Reported measurements

## MnCl2 (scacchite, 298 K)
Experimental results
density: 3 g/cm³

## HfSiTe (calculated from lattice parameters)
Experimental results
density: 8.5 g/cm³

## NaAlSi2O6 (C2/c, jadeite)
Experimental results
density: 3.3 g/cm³

## Na2Mg(CO3)2 (hexagonal)
Experimental results
density: 2.7 g/cm³